Reported measurements

Researchers measured Ba(Mg0.3333Ta0.5667W0.05Ti0.05)O3 (ceramic, microwave dielectric ceramic) and found that its static permittivity is 20.

When BaCO3 (witherite) is measured, the static permittivity is 7.5.

When TiS2 (lattice plus electronic part, without free carriers, in the basal plane) is measured, the static permittivity is 80.

When MgNb2O6 (at 5 to 500 kHz, along c, 298 K) is measured, the static permittivity is 32.

Researchers measured Ca(Li0.25Nb0.75)0.7Ti0.3O3 (ceramic, microwave frequency, solid solution, oxygen written as O3-delta, sintered at 1300 C) and found that its static permittivity is 44.

Researchers measured BaZrO3 (ceramic) and found that its static permittivity is 40.

Researchers measured SiO2 (amorphous, fused silica, same value 100 Hz to 10 GHz) and found that its static permittivity is 3.8.

When TlBr (at 5 K or lower, 5 K) is measured, the static permittivity is 35.

When Ba4(Sm0.8Bi0.2)9.333Ti18O54 (ceramic, microwave frequency) is measured, the static permittivity is 92.

Researchers measured Al2O3 (ceramic, 99% Al2O3, at 1 MHz) and found that its static permittivity is 10.

When Sr3NiTa2O9 (ceramic, perovskite, at 7 GHz) is measured, the static permittivity is 23.

When ZrTe3O8 (ceramic, at 4 GHz) is measured, the static permittivity is 68.

Researchers measured BeO (ceramic, density 2.85 g/cm3) and found that its static permittivity is 6.7.

Researchers measured As2S3 and found that its static permittivity is 9.7.

Researchers measured TlI and found that its static permittivity is 20.

Researchers measured Mg2TiO4 (ceramic) and found that its static permittivity is 16.